Laboratory data

Ni (saturation, from moment per atom and density) by measurement -> saturation magnetisation 0.64 T